Consider Cs₂Te, which has a bandgap of 3.3 eV.

How wide is the bandgap in SmTe? It's 0.63 eV.